composition & method & refractive index \\
\hline
KAlSi3O8 (P-1, at 589 nm, microcline, natural, Pellotsalo, least principal value) & experiment & 1.5178 \\
ZnO (P63mc, at 411.27 nm, wurtzite, near absorption edge, along c, 4.2 K) & experiment & 2.194 \\
ZnO (P63mc, at 632.8 nm, wurtzite, in the basal plane) & experiment & 1.9985 \\
Ag2(CO3)(NH3)4(H2O) (at 589 nm, orthorhombic, greatest principal value) & experiment & 1.68 \\
TiO2 (P42/mnm, film, at 266 nm, rutile, reactive sputter deposited, 298 K) & experiment & 2.9 \\
BN (P63/mmc, hexagonal, white light, fine-grained crystallites, along c) & experiment & 1.66 \\
TiO2 (film, crystalline sol-gel coating) & experiment & 2.3 \\
Ca4Al2(NO3)2(OH)12(H2O)4 (at 589 nm, in the basal plane) & experiment & 1.502 \\
LiNbO3 (at 633 nm, ferroelectric, trigonal, along c) & experiment & 2.202 \\
AlF3 (at 550 nm, thin-film databook value) & experiment & 1.38 \\
ZnS (Ag-activated scintillator) & experiment & 2.37 \\
Y3Al5O12 (at 1064.1 nm, Nd-doped, 1.38e20 cm-3) & experiment & 1.82 \\
As2Se3 (amorphous, at 16700 nm, vitreous) & experiment & 2.81 \\
YVO4 (at 1064 nm, tetragonal, in the basal plane) & experiment & 1.96 \\
Si (at 248 nm) & experiment & 1.57 \\
BaSO4 (powder, average over directions) & experiment & 1.65 \\
PbSeO4 (at 589 nm, orthorhombic, greatest principal value) & experiment & 1.98 \\
CaTiSiO5 (at 589 nm, titanite, greatest principal value) & experiment & 2.03 \\
LaNbO4 (at 589 nm, middle principal value) & experiment & 2.105 \\
Ge (at 2480 nm, bulk sample) & experiment & 4.08 \\
BeAl2O4 (alexandrite, Cr-doped, along c) & experiment & 1.735 \\
Cu (film, at 600 nm, evaporated) & experiment & 0.186 \\
(Al2O3)4(H2O) (at 589 nm, akdalaite) & experiment & 1.747 \\
CuBr (F-43m, sphalerite) & experiment & 2.116 \\